compound	linear thermal expansion coefficient (measured) [10⁻⁶/K]
Lu (673 K)	12.5
Si (film, approximate, polysilicon film)	2.8